| formula | defect level above the valence band [meV], experimental |
|---|---|
| InN (P63mc, wurtzite, acceptor activation energy, for Mg) | 60 |
| Si (for Zn) | 310 |
| SiC (P63mc, 6H, acceptor, cubic-like site, for Al) | 249 |
| ZnS (acceptor, for Au) | 1200 |
| SiC (P63mc, 6H, shallow acceptor, for B) | 300 |
| Ge (occupation limit of neutral amphoteric dislocation band, deformed p-type, for dislocation) | 90 |
| InP (acceptor, for Zn) | 47 |
| InAs (acceptor, for Cd) | 11 |
| SiC (F-43m, 3C, acceptor, shallowest site, for Al) | 270 |
| GaAs (substitutional acceptor, for C) | 25 |
| SiC (R3m, 15R, acceptor, first cubic site, for Al) | 223 |
| SiC (P63mc, 6H, acceptor, for Al) | 280 |